Values from experiment

Q: What density has been measured for FeWO4 (monoclinic)?
A: 7.391 g/cm³.

Q: What density has been measured for MnSiF6(H2O)6?
A: 1.903 g/cm³.

Q: What density has been measured for Mn4N?
A: 6.789 g/cm³.

Q: What density has been measured for Mn(SO3F)2 (powder, 296 K)?
A: 2.64 g/cm³.

Q: What density has been measured for Na (solid at the melting point, 370.6 K)?
A: 0.9519 g/cm³.

Task: give the experimental result for Sr10(SiO4)(PO4)4(SO4)F2 (hexagonal, calculated from X-ray cell).
Answer: density 4.098 g/cm³

Task: give the experimental result for SiO2 (amorphous, film, wet thermal oxide).
Answer: density 2.18 g/cm³

Q: What density has been measured for Ac (298 K)?
A: 10.06 g/cm³.